Laboratory data

Task: give the experimental result for Ni67Al25Co8 (isotropic average from single-crystal elastic moduli).
Answer: shear modulus 49 GPa

Q: What shear modulus has been measured for Al2O3 (ceramic, high purity)?
A: 162 GPa.

Task: give the experimental result for LiF (polycrystal, cubic, polycrystal average from single-crystal data, 293 K).
Answer: shear modulus 48 GPa

Task: give the experimental result for Nb (isotropic aggregate, 293 K).
Answer: shear modulus 37 GPa